Experimental results

- Al2O3 (sapphire, 273 K): thermal conductivity (measured) 52 W/(m K)
- NaClO3 (298 K): thermal conductivity (measured) 1.1 W/(m K)
- TiNiSn (half-Heusler, total, approximate, 298 K): thermal conductivity (measured) 9 W/(m K)
- Be (200 K): thermal conductivity (measured) 301 W/(m K)
- Sn (in the basal plane, 300 K): thermal conductivity (measured) 74 W/(m K)
- BN (P63/mmc, monolayer, hexagonal (h-BN), in the basal plane, 298 K): thermal conductivity (measured) 751 W/(m K)
- Ga2O3 (β, along [001], 300 K): thermal conductivity (measured) 14 W/(m K)
- CuFeS2 (I-42d, chalcopyrite, lattice part, 298 K): thermal conductivity (measured) 8.4 W/(m K)
- AlN (ceramic, substrate ceramic): thermal conductivity (measured) 180 W/(m K)
- Al2O3 (ceramic, hot pressed, 1473 K): thermal conductivity (measured) 5 W/(m K)
- Cs (300 K): thermal conductivity (measured) 36 W/(m K)
- Si3N4 (ceramic, gas-pressure sintered 1900 °C 2 h, Yb2O3 + MgO additives, 298 K): thermal conductivity (measured) 87 W/(m K)
- TiNiSn (half-Heusler, approximate value, without excess Ni, 298 K): thermal conductivity (measured) 9 W/(m K)
- YAlO3 (perovskite, undoped, along b, 298 K): thermal conductivity (measured) 10 W/(m K)
- BeO (highest-purity specimen, 300 K): thermal conductivity (measured) 272 W/(m K)
- Al (398 K): thermal conductivity (measured) 255 W/(m K)